Reported measurements

## SiC (α, hexagonal)
Experimental results
unit cell: a = 3.08 Å, c = 5.04 Å

## I2(SO3F)2
Experimental results
unit cell: a = 5.51 Å, b = 12.05 Å, c = 13.57 Å

## Mn1.24Fe0.76O3 (Ia-3, D5_3)
Experimental results
unit cell: a = 9.42 Å

## ZrO2 (cubic)
Experimental results
unit cell: a = 5.07 Å